Measured properties

Researchers measured MgS (298 K) and found that its standard entropy is 50.36 J/(mol K).
Researchers measured Ag2O (298 K) and found that its standard entropy is 121.71 J/(mol K).
Researchers measured FeOOH (akaganeite (β)) and found that its standard entropy is 53.8 J/(mol K).
When Ti5O9 (298 K) is measured, the standard entropy is 249.11 J/(mol K).
Researchers measured KHCO3 (298 K) and found that its standard entropy is 115.5 J/(mol K).
Researchers measured Na2SO4(H2O)10 (298 K) and found that its standard entropy is 587.9 J/(mol K).
When Gd (P63/mmc, α, hcp, 298 K) is measured, the standard entropy is 67.9 J/(mol K).
Researchers measured MnCl2 (R-3m, 298 K) and found that its standard entropy is 117.1 J/(mol K).